Reported measurements

[experimental] Fe2.4Ti0.6O4 (titanomagnetite, cubic): Curie temperature = 150 °C
[experimental] Sr2CrWO6 (perovskite): Curie temperature = 180 °C
[experimental] Ni0.4Fe2.6O4 (spinel): Curie temperature = 575 °C
[experimental] Ni0.8Cu0.2Fe2O4 (ceramic, commercial ferrite, nominal composition, may have minor additions): Curie temperature = 500 °C
[experimental] Fe0.959Pt0.041: Curie temperature = 770 °C
[experimental] Pt3Co (Pm-3m, L12, ordered): Curie temperature = 12 °C
[experimental] Co0.6Zn0.4Fe2O4 (Fd-3m, powder, spinel, M-T curve in 0.05 T): Curie temperature = 253 °C
[experimental] Ni0.925Sb0.075: Curie temperature = 23 °C
[experimental] Sr2FeReO6 (ordered perovskite): Curie temperature = 128 °C
[experimental] Ba2Co2Fe28O46 (R-3m, X-type hexaferrite): Curie temperature = 467 °C
[experimental] Li0.5Fe1.5GaO4 (quenched from 1200 °C): Curie temperature = 156 °C
[experimental] NiFeGaO4 (slowly cooled from 1400 C): Curie temperature = 171 °C
[experimental] BaFe12O19: Curie temperature = 469 °C
[experimental] Mn0.5Zn0.5Fe2O4 (ceramic): Curie temperature = 110 °C
[experimental] MgFe2O4 (spinel, fraction 0.16 of A sites occupied by Mg): Curie temperature = 372 °C
[experimental] Fe2B (approximate): Curie temperature = 740 °C
[experimental] Li0.8125Zn0.075Fe1.2625Mn0.02Ti0.7Al0.15O4 (ceramic): Curie temperature = 177 °C
[experimental] Co0.75Fe2.25O4 (spinel): Curie temperature = 530 °C
[experimental] Sm0.85Tm2.15Fe5O12 (Ia-3d, film, garnet): Curie temperature = 272 °C
[experimental] CoFe2O4 (Fd-3m, powder, spinel, M-T curve in 0.05 T): Curie temperature = 467 °C
[experimental] Ni0.3Zn0.7Fe2O4 (ceramic, sintered ferrite core): Curie temperature = 130 °C
[experimental] Ni0.8015Fe0.1678W0.0307: Curie temperature = 414 °C
[experimental] Mn1.08Bi (quenched high-temperature phase (QHTP), metastable quenched phase): Curie temperature = 180 °C
[experimental] Fe7S8 (monoclinic pyrrhotite): Curie temperature = 315 °C